Experimental results

compound & method & bond length [Å] \\
\hline
GaP (for Ga-P, 300 K) & experiment & 2.36 \\
Nb3Sn (Pm-3n, A15, within Nb chains, for Nb-Nb) & experiment & 2.64 \\